Experimental results

Researchers measured C (0 K) and found that its cohesive energy is 7.4 eV per atom.
When Cu (heat of atomization) is measured, the cohesive energy is 3.5 eV per atom.
When K (heat of sublimation to atoms) is measured, the cohesive energy is 0.93 eV per atom.
When ZrB2 (hexagonal, atomization energy from thermochemical data at 298 K, 298 K) is measured, the cohesive energy is 7.1 eV per atom.